Laboratory data

formula	activation energy of diffusion (lab-measured) [kJ/mol]
Al (for H)	54.8
BeO (tritium as diffusing species, for H, 573 to 1473 K)	129
Fe0.68Ni0.32 (intrinsic (partial) diffusion coefficient, 31-33 at.% Ni, for Fe, 1403 to 1629 K)	286.8
Al0.98Mg0.02 (interdiffusion, for Mg, 690 to 818 K)	127
Ag0.589Mg0.411 (polycrystal, for Ag, 773 to 973 K)	139
La (β (fcc), for La)	188.8
Ni0.53Sb0.47 (γ, for Ni, along c, 860 to 1373 K)	165
Au (self-diffusion, vacancy mechanism, for Au)	184
Fe (α, paramagnetic state, magnetic term alpha=0.074, for Mo, 833 to 1163 K)	283
Sn (I41/amd, β, lattice self-diffusion, approximate, both parallel and perpendicular to c, for Sn)	106
Mg (hcp, for Mg, along c, 775 to 906 K)	139
Fe (γ, for W, 1258 to 1578 K)	272
Li (bcc, monovacancy term of two-exponential fit, for Li)	50
Al (polycrystal, for Zn, 673 to 837 K)	119.1
Al2O3 (diamond paste finished surface, for O)	649
Fe0.945Si0.055 (for Fe, 1013 to 1373 K)	250